Reported measurements

Q: What elastic constant C44 has been measured for Cu (Fm-3m, fcc, 298 K)?
A: 75.1 GPa.

Q: What elastic constant C44 has been measured for BaF2 (cubic, 298 K)?
A: 25.3 GPa.

Q: What elastic constant C44 has been measured for Mg0.8Fe0.2SiO3 (orthorhombic pyroxene, 298 K)?
A: 82.8 GPa.

Q: What elastic constant C44 has been measured for TiO2 (tetragonal)?
A: 124.4 GPa.

Q: What elastic constant C44 has been measured for Hf (α, hcp, lowest temperature with data)?
A: 60 GPa.

Q: What elastic constant C44 has been measured for MnO (Fm-3m, rocksalt, above Neel temperature + 20 K)?
A: 68 GPa.

Q: What elastic constant C44 has been measured for Si (pure, 298 K)?
A: 79.51 GPa.

Q: What elastic constant C44 has been measured for LiNbO3 (constant field)?
A: 60 GPa.

Q: What elastic constant C44 has been measured for NaCl (rock-salt)?
A: 12.7 GPa.

Q: What elastic constant C44 has been measured for PbF2 (cubic, 300 K)?
A: 24.54 GPa.

Task: give the experimental result for BeO (P63mc, bromellite).
Answer: elastic constant C44 148 GPa

Q: What elastic constant C44 has been measured for Ti0.6Nb0.4 (Im-3m, bcc, 300 K)?
A: 39.6 GPa.

Task: give the experimental result for Au (Fm-3m, fcc).
Answer: elastic constant C44 42.2 GPa

Task: give the experimental result for ZnO (hexagonal, class 6mm).
Answer: elastic constant C44 42.47 GPa

Task: give the experimental result for Al2O3 (R-3c, sapphire).
Answer: elastic constant C44 145 GPa

Task: give the experimental result for Be2SiO4 (phenacite, 298 K).
Answer: elastic constant C44 91.4 GPa

Q: What elastic constant C44 has been measured for RbCl (300 K)?
A: 4.68 GPa.

Task: give the experimental result for Sr8Ga16Ge30 (clathrate, 298 K).
Answer: elastic constant C44 36.1 GPa

Task: give the experimental result for MoS2 (approximate, from bulk shear-mode frequency via linear chain model).
Answer: elastic constant C44 18.9 GPa

Q: What elastic constant C44 has been measured for Ag?
A: 51.09 GPa.

Q: What elastic constant C44 has been measured for Rh?
A: 184 GPa.

Task: give the experimental result for CaWO4.
Answer: elastic constant C44 33.609 GPa

Task: give the experimental result for Ta (cubic, 298 K).
Answer: elastic constant C44 82.6 GPa

Q: What elastic constant C44 has been measured for SiO2 (P3121, α-quartz, constant electric field, 298 K)?
A: 58.65 GPa.

Q: What elastic constant C44 has been measured for BP (293 K)?
A: 160 GPa.

Q: What elastic constant C44 has been measured for SiO2 (α-quartz, constant electric field, 298 K)?
A: 57.9 GPa.

Task: give the experimental result for NH4Cl (solid, 210 K).
Answer: elastic constant C44 11.5 GPa

Task: give the experimental result for Zr.
Answer: elastic constant C44 36 GPa

Q: What elastic constant C44 has been measured for Mg2SiO4 (forsterite (olivine), 298 K)?
A: 66.7 GPa.

Q: What elastic constant C44 has been measured for Pd (adiabatic, 293 K)?
A: 71.2 GPa.

Q: What elastic constant C44 has been measured for Cu0.98Ge0.02?
A: 75 GPa.

Q: What elastic constant C44 has been measured for CuI?
A: 18.2 GPa.